## GdCl3(H2O)6
Measured results
melting point: 158 °C

## ScN
Measured results
melting point: 2700 °C

## TlBr0.42I0.58 (cubic)
Measured results
melting point: 414.5 °C

## Ba3MgTa2O9 (perovskite)
Measured results
melting point: 3100 °C

## Tl3NbS4 (I-43m)
Measured results
melting point: 540 °C

## Si
Measured results
melting point: 1427 °C

## CdIn2Se4 (incongruent (peritectic))
Measured results
melting point: 912 °C

## PBr2F3 (molecular)
Measured results
melting point: -20 °C

## NiSi2 (CaF2 type)
Measured results
melting point: 993 °C

## HgTl2SiS4 (incongruent)
Measured results
melting point: 381 °C

## ThSe
Measured results
melting point: 1877 °C

## WOF4
Measured results
melting point: 104 °C

## Cr(NO3)3(H2O)9
Measured results
melting point: 66 °C

## Na2HPO4(H2O)12
Measured results
melting point: 35.1 °C

## KGd(WO4)2 (Yb-doped)
Measured results
melting point: 1075 °C

## CaO
Measured results
melting point: 2900 °C

## IBr
Measured results
melting point: 41 °C

## Bi2Sr2CaCu2O8 (film, Bi-2212, partial melting, DTA peak, thick film on silver, cation ratio 2.09:2.03:0.78:2.11, in 10% O2/90% Ar)
Measured results
melting point: 877.5 °C

## PbIn2S4 (congruent)
Measured results
melting point: 895 °C

## As2O3 (octahedral, under pressure to prevent sublimation)
Measured results
melting point: 275 °C

## VF3
Measured results
melting point: 1410 °C

## Hg3K (congruent melting not certain)
Measured results
melting point: 201 °C

## H2SiI2
Measured results
melting point: -1 °C

## Li2SiO3 (orthorhombic)
Measured results
melting point: 1202 °C